Ta (273 K) by measurement -> thermal conductivity 54.661 W/(m K)
UO2 (O/U 2.00, 9.6% porosity, 1270 K) by measurement -> thermal conductivity 2.5 W/(m K)
Cu0.71Zn0.29 (brass, composition converted from weight percent, 873.15 K) by measurement -> thermal conductivity 120.95 W/(m K)
TiO2 (tetragonal, along a, 300 K) by measurement -> thermal conductivity 7.4 W/(m K)
Sn (298 K) by measurement -> thermal conductivity 68.3 W/(m K)
Y2O3 (Ia-3, bixbyite, 200 K) by measurement -> thermal conductivity 20 W/(m K)
BN (ceramic, 298 to 373 K) by measurement -> thermal conductivity 60 W/(m K)
TiO2 (ceramic, 373 K) by measurement -> thermal conductivity 6.5 W/(m K)
Ag (commercially pure metal, 293 K) by measurement -> thermal conductivity 419 W/(m K)
H2O (ice I) by measurement -> thermal conductivity 2.09 W/(m K)
Fe (99.99%, annealed, 200 K) by measurement -> thermal conductivity 88 W/(m K)
MgAl2O4 (Fd-3m, ceramic, spinel, 373 K) by measurement -> thermal conductivity 15.1 W/(m K)